{"formula": "GaP (300 K)", "source": "measured", "zone-centre LO phonon [meV]": 50.1}
{"formula": "GaAs (F-43m, zincblende)", "source": "measured", "zone-centre LO phonon [meV]": 35.4}
{"formula": "GaAs (Cu-doped, from LO replica spacing of bound-exciton line, 2 K)", "source": "measured", "zone-centre LO phonon [meV]": 36}
{"formula": "Ge (p-type)", "source": "measured", "zone-centre LO phonon [meV]": 37}
{"formula": "InP (F-43m, zincblende)", "source": "measured", "zone-centre LO phonon [meV]": 43}
{"formula": "CdTe (zincblende, 4 K)", "source": "measured", "zone-centre LO phonon [meV]": 21.2}
{"formula": "TlCl (Pm-3m, CsCl structure, 4.2 K)", "source": "measured", "zone-centre LO phonon [meV]": 21.7}
{"formula": "Ga0.27In0.73P0.40As0.60 (F-43m, zincblende, LO1 mode of alloy)", "source": "measured", "zone-centre LO phonon [meV]": 41}
{"formula": "Si (p-type, heavily B-doped, 1.5 K)", "source": "measured", "zone-centre LO phonon [meV]": 64.2}
{"formula": "InSb (listed as maximum phonon energy)", "source": "measured", "zone-centre LO phonon [meV]": 24}
{"formula": "CdSe (from spacing of direct and LO-phonon-assisted emission lines, uncertainty 3 meV, 80 K)", "source": "measured", "zone-centre LO phonon [meV]": 25}
{"formula": "Sn (α)", "source": "measured", "zone-centre LO phonon [meV]": 24.8}
{"formula": "GaN (F-43m, zinc blende, 300 K)", "source": "measured", "zone-centre LO phonon [meV]": 92.1}
{"formula": "AlP (F-43m, zincblende, 300 K)", "source": "measured", "zone-centre LO phonon [meV]": 61.98}
{"formula": "ZnO (approximate)", "source": "measured", "zone-centre LO phonon [meV]": 72}
{"formula": "GaP (F-43m, zincblende)", "source": "measured", "zone-centre LO phonon [meV]": 50.7}
{"formula": "GaP (15 K)", "source": "measured", "zone-centre LO phonon [meV]": 50.1}
{"formula": "Ga0.47In0.53As (F-43m, zincblende)", "source": "measured", "zone-centre LO phonon [meV]": 33}
{"formula": "InP (300 K)", "source": "measured", "zone-centre LO phonon [meV]": 43}
{"formula": "GaSb (4 K)", "source": "measured", "zone-centre LO phonon [meV]": 29.8}
{"formula": "InAs (film, from phonon replica of acceptor-bound exciton, 1.4 K)", "source": "measured", "zone-centre LO phonon [meV]": 30.05}
{"formula": "Ga0.47In0.53As (InAs-like mode of two-mode alloy)", "source": "measured", "zone-centre LO phonon [meV]": 29}
{"formula": "GaN", "source": "measured", "zone-centre LO phonon [meV]": 90.6}
{"formula": "GaN (Mg-doped, from phonon replica spacing, 18 K)", "source": "measured", "zone-centre LO phonon [meV]": 91}
{"formula": "Ga0.47In0.53As (film, low temperature)", "source": "measured", "zone-centre LO phonon [meV]": 32}
{"formula": "ZnO (replica spacing in Li-diffused sample, 4.2 K)", "source": "measured", "zone-centre LO phonon [meV]": 72}
{"formula": "BP", "source": "measured", "zone-centre LO phonon [meV]": 102}